| Compound | E_g (eV) |
|---|---|
| CrI3 | 1.2 |
| Cr3Si | 0 |